Experiments find that Ni has a stacking-fault energy of 0.125 J/m².
Experiment gives Cu (intrinsic fault, indirect from stress-strain curve) a stacking-fault energy of 0.04 J/m².
Experiment gives Ag0.925Mn0.075 (intrinsic fault, 298 K) a stacking-fault energy of 0.021 J/m².
Experiment gives Cu0.88Ga0.12 (intrinsic fault, 298 K) a stacking-fault energy of 0.006 J/m².
Experiment gives Rh (298 K) a stacking-fault energy of 0.33 J/m².
Experiment gives Ag0.95Al0.05 a stacking-fault energy of 0.012 J/m².
Experiments find that Ag (Fm-3m, fcc) has a stacking-fault energy of 0.0163 J/m².
Experiments find that GaSb (F-43m, zincblende) has a stacking-fault energy of 0.053 J/m².
Experiment gives WC ((1-100) face, prismatic plane fault, WC grains in deformed WC-Co, isotropic elasticity, 298 K) a stacking-fault energy of 0.17 J/m².
Experiments find that InSb (F-43m, zincblende) has a stacking-fault energy of 0.038 J/m².
Experiments find that InN (P63mc, (0001) face, wurtzite, basal-plane fault) has a stacking-fault energy of 0.041 J/m².
Experiment gives Co (Fm-3m, fcc (α), 983 K) a stacking-fault energy of 0.0185 J/m².